As measured, Co (standard enthalpy of atomisation at 298 K, 298 K) is found to have a cohesive energy of 425 kJ/mol.

Hf (standard enthalpy of atomization) was studied experimentally, and its cohesive energy equals 619 kJ/mol.

As measured, Ac (standard sublimation enthalpy, 298 K) is found to have a cohesive energy of 406 kJ/mol.

As measured, BaS is found to have a cohesive energy of 918 kJ/mol.

Cr (standard atomisation enthalpy) was studied experimentally, and its cohesive energy equals 397 kJ/mol.

As measured, Fe is found to have a cohesive energy of 416 kJ/mol.

As measured, Cs (Im-3m, bcc, standard enthalpy of atomisation) is found to have a cohesive energy of 78 kJ/mol.

As measured, Ni (standard enthalpy of atomisation, 298 K) is found to have a cohesive energy of 430 kJ/mol.

As measured, Yb (standard enthalpy of atomization) is found to have a cohesive energy of 152 kJ/mol.

As measured, Ba (sublimation enthalpy) is found to have a cohesive energy of 178 kJ/mol.

Ba (atomization enthalpy of standard state, 298 K) was studied experimentally, and its cohesive energy equals 178 kJ/mol.

Pd (atomization enthalpy of standard state, 298 K) was studied experimentally, and its cohesive energy equals 377 kJ/mol.

C (graphite, standard enthalpy of atomisation at 298 K, 298 K) was studied experimentally, and its cohesive energy equals 717 kJ/mol.

Ag (atomisation enthalpy at 298.15 K, 298 K) was studied experimentally, and its cohesive energy equals 285 kJ/mol.

Al (bulk heat of sublimation) was studied experimentally, and its cohesive energy equals 331 kJ/mol.

BeS was studied experimentally, and its cohesive energy equals 824 kJ/mol.

As measured, Ho (standard enthalpy of atomisation) is found to have a cohesive energy of 296 kJ/mol.

Be (sublimation energy at 25 C, 298 K) was studied experimentally, and its cohesive energy equals 319 kJ/mol.

As measured, Ce (enthalpy of sublimation) is found to have a cohesive energy of 423 kJ/mol.

As measured, C (graphite, heat of sublimation) is found to have a cohesive energy of 710 kJ/mol.

S (α, orthorhombic, enthalpy of atomisation) was studied experimentally, and its cohesive energy equals 279 kJ/mol.

Cs (sublimation enthalpy at 298 K, 298 K) was studied experimentally, and its cohesive energy equals 78 kJ/mol.

As measured, Mn (enthalpy of atomisation) is found to have a cohesive energy of 284 kJ/mol.

K (atomization enthalpy at 25 C, 298 K) was studied experimentally, and its cohesive energy equals 89 kJ/mol.